Reported measurements

| composition | linear thermal expansion coefficient [10⁻⁶/K], experimental |
|---|---|
| Sb | 11 |
| Nb (273 to 1273 K) | 7.9 |
| Tl3AsSe3 (along c, 300 K) | 18 |
| KCl (cubic) | 36 |
| ZrO2 (tetragonal, mean) | 12 |
| Fe0.44Rh0.56 (well-annealed, provisional recommended values, 200 K) | 7.8 |
| ScAlMgO4 (hexagonal, along a) | 6.2 |
| U (alpha, along c, 273 to 923 K) | 33 |
| Ti5Si3 (P63/mcm, D8_8, along c, 300 K) | 22 |
| Ga2O3 (β, along [100], 650 K) | 4.8 |
| Ag (commercially pure, 298 K) | 20 |
| BaTiO3 (orthorhombic, pseudocubic cell axis, along a, 174 to 277 K) | 4.9 |
| ZrSiO4 (ceramic, substantially pure body, 298 to 1273 K) | 4.6 |
| Au0.9Pt0.1 (well-annealed alloy, provisional values, 293 K) | 12 |
| Cr7C3 (hexagonal) | 12 |
| ZnS (α, along c) | 4.6 |
| C (P63/mmc, graphite, in the basal plane, 291 K) | -1.2 |
| Ag (fcc, 273 to 373 K) | 19 |
| Zr0.869Ti0.126Hf0.005 (polycrystal, forged alloy, 156 K) | 4 |
| Y3Al5O12 | 8.2 |
| InAs (F-43m, 300 K) | 5.2 |
| Ce (12 K) | -11 |
| GaAs (F-43m, zinc blende, 300 K) | 6 |
| Au (99.9% Au, 293 K) | 14 |
| Ti (polycrystal, alpha, commercially pure, 293 to 373 K) | 7.6 |
| Ni (500 K) | 16 |
| Gd (273 to 373 K) | 6.4 |
| LaCrO3 (orthorhombic perovskite, 298 to 513 K) | 6.7 |
| Eu2(Y0.2Yb0.2Zr0.2Nb0.2Ta0.2)2O7 (ceramic) | 11 |
| KBr (Fm-3m, NaCl structure, 100 K) | 29 |
| MoSi2 (mean from room temperature to between 1205 and 1580 C) | 9.2 |
| ThO2 (ceramic, typical value, 293 to 1273 K) | 9.3 |